Values from experiment

## Eu3Fe5O12 (polycrystal, garnet, at dilute Gd-154 from Eu-154 decay, for Gd, 298 K)
Experimental results
hyperfine field: 8 T

## Pr2Fe17 (R-3m, Th2Zn17 type, weighted average over Fe sites, for Fe, 225 K)
Experimental results
hyperfine field: 21 T

## NaFeF4 (amorphous, mean of distribution, vapour-deposited, for Fe)
Experimental results
hyperfine field: 53 T

## Fe2TiO5 (powder, pseudobrookite, orthorhombic, first of two site distributions, site not assigned, for Fe, 25 K)
Experimental results
hyperfine field: 38 T

## Fe2O3 (powder, ε, orthorhombic, Fe3 site, for Fe, 298 K)
Experimental results
hyperfine field: 39 T

## Fe (bcc, for Fe, 298 K)
Experimental results
hyperfine field: 33 T

## Fe0.803Mn0.197 (polycrystal, γ, antiferromagnetic phase, unresolved splitting, for Fe, 298 K)
Experimental results
hyperfine field: 2.4 T

## TbMn6Sn5.4Ga0.6 (Sn-2d site, moments along c, for Sn, 12 K)
Experimental results
hyperfine field: 32 T

## Cu0.9Zn0.1Fe2O4 (powder, tetragonal spinel, A site, for Fe, 298 K)
Experimental results
hyperfine field: 47 T

## Fe (polycrystal, α, bcc, average field, α phase of two-phase alloy, about 0.4 at% Nb dissolved, for Fe, 300 K)
Experimental results
hyperfine field: 33 T

## Fe3O4 (tetrahedral Fe3+ site, for Fe, 50 K)
Experimental results
hyperfine field: 51 T

## Ho3Fe5O12 (garnet, tetrahedral d site, for Fe, 298 K)
Experimental results
hyperfine field: 41 T

## CaMnO3 (from nuclear hyperfine heat-capacity term, for Mn)
Experimental results
hyperfine field: 28 T

## Tm3Fe5O12 (amorphous, film, tetrahedral d site, sputtered, broad field distribution, for Fe)
Experimental results
hyperfine field: 43 T

## Fe (α (bcc), residual α-Fe in hydrogen-loaded sample, for Fe, 4.2 K)
Experimental results
hyperfine field: 34 T

## Fe0.6Ni0.4 (powder, fcc, average field, disordered alloy, mechanically alloyed, 12 nm crystallites, for Fe, 298 K)
Experimental results
hyperfine field: 31 T

## Fe (dilute impurity in iron host, for Pd)
Experimental results
hyperfine field: 55 T